| formula | refractive index, measured |
|---|---|
| RbFe(SeO4)2(H2O)12 (at 589 nm, cubic, 291 K) | 1.507 |
| Na2Ti2O3(SiO3)2 (at 589 nm, least principal value) | 1.91 |